Measurements on TiO2 (amorphous, film, reactive ion plated, 499 nm thick, 150 C substrate) yield a Young's modulus of 144 GPa.